Tantalum triselenide (TaSe₃) has a band gap of 0 eV. It is a metal.

LaTa₃O₉ ($E_g$ = 3.87 eV) is a wide-gap material.